When C (film, graphite, highly oriented film from 45 um polymer, 3200 C, in the basal plane, 300 K) is measured, the resistivity is 52.6 μΩ cm.
When Nd (298 K) is measured, the resistivity is 64.1 μΩ cm.
Researchers measured Fe0.748Al0.252 and found that its resistivity is 120 μΩ cm.
Researchers measured Mo2B (293 K) and found that its resistivity is 40 μΩ cm.
When Pt0.747Ir0.253 (nominal composition, converted from wt%) is measured, the resistivity is 33 μΩ cm.
When Al (573.2 K) is measured, the resistivity is 5.83 μΩ cm.
Researchers measured Cu (annealed, 473 K) and found that its resistivity is 2.96 μΩ cm.
Researchers measured Dy (polycrystal, 298 K) and found that its resistivity is 100 μΩ cm.
Researchers measured Ti and found that its resistivity is 43.2 μΩ cm.
When Ga (alpha, along a, 293 K) is measured, the resistivity is 8.1 μΩ cm.
When Pb (588 K) is measured, the resistivity is 49.8 μΩ cm.
Researchers measured Cu0.766Ni0.234 (nominal composition, converted from wt%) and found that its resistivity is 29.92 μΩ cm.
When Fe0.65Ni0.35 (nominal 36% Ni by weight) is measured, the resistivity is 65 μΩ cm.
When Pu (α, 298 K) is measured, the resistivity is 150 μΩ cm.
When VN (fcc) is measured, the resistivity is 85 μΩ cm.
When Ca (ideal, residual resistivity subtracted, 150 K) is measured, the resistivity is 1.52 μΩ cm.